Measured properties

- Al (Fm-3m, fcc): work function (measured) 4.1 eV
- Pr (W0 in W = W0 + alpha T, extrapolated to 0 K): work function (measured) 2.7 eV
- Ni (polycrystal): work function (measured) 5 eV
- Mg: work function (measured) 3.4 eV
- Fe ((110) face): work function (measured) 5 eV
- Rb (film, film on quartz, 140 K): work function (measured) 2.3 eV
- Si (cubic, 300 K): work function (measured) 4.6 eV
- EuO (Fm-3m): work function (measured) 1.8 eV
- Ru (P63/mmc, (0001) face, hcp): work function (measured) 5.4 eV
- LaB6 ((111) face, Richardson work function, 1300 to 1950 K): work function (measured) 2.9 eV
- TiB2: work function (measured) 4.2 eV
- Cu (Fm-3m, (100) face, fcc): work function (measured) 4.6 eV